composition & method & vacancy migration energy [eV] \\
\hline
Al (effective migration energy, irradiated, 99.999% pure, low vacancy concentration) & experiment & 0.61 \\
NaCl (anion vacancy, for Cl) & experiment & 1.1 \\
Pb (fcc) & experiment & 0.6 \\
Ag0.76Zn0.24 (α) & experiment & 0.56 \\
KBr (anion vacancy, migration enthalpy, for Br) & experiment & 0.92 \\
LiCl (for Li, 583 to 843 K) & experiment & 0.41 \\
MgO (periclase, for Mg) & experiment & 2.2 \\
W (Im-3m, bcc, deduced from annealing stage III after irradiation) & experiment & 1.7 \\
CaF2 (for F) & experiment & 0.35 \\
Nb (bcc) & experiment & 0.95 \\
Ge (neutral vacancy, p-type or intrinsic, irradiated) & experiment & 0.52 \\
Pb (for Pb) & experiment & 0.54 \\